According to lab measurements, Li2SiO3 has a heat of fusion of 30.17 kJ/mol.